Laboratory data

According to lab measurements, Ag0.81In0.14Cd0.05 (15 mass% In, 5 mass% Cd, 873 K) has a thermal conductivity of 90.4 W/(m K).

According to lab measurements, UO2 (273 K) has a thermal conductivity of 10.73 W/(m K).

According to lab measurements, TiSi2 (1773 K) has a thermal conductivity of 29.3 W/(m K).

According to lab measurements, TiO2 (tetragonal, along a, 250 K) has a thermal conductivity of 8.3 W/(m K).

In the laboratory, K2.5Bi8.5Se14 (total, undoped n-type, 298 K) shows a thermal conductivity of 1.24 W/(m K).

In the laboratory, Ag (273 to 373 K) shows a thermal conductivity of 418.6 W/(m K).

According to lab measurements, MgAl2O4 (Fd-3m, spinel, 773 K) has a thermal conductivity of 8.5 W/(m K).

According to lab measurements, Mg (293 K) has a thermal conductivity of 145 W/(m K).